Experimental results

| formula | melting point [°C], experimental |
|---|---|
| SnCl2 (orthorhombic) | 247 |
| Lu (distilled metal) | 1652 |